Measured properties

## NaCa2Mg4Al3Si6O22(OH)2 (pargasite)
Experimental results
monoclinic angle β: 105.2 °

## Rb0.3MoO3 (blue bronze)
Experimental results
monoclinic angle β: 118.84 °

## PbCuSO4(OH)2 (linarite)
Experimental results
monoclinic angle β: 102.6 °

## NaFe(H2O)6(SO4)2 (amarillite)
Experimental results
monoclinic angle β: 95.5 °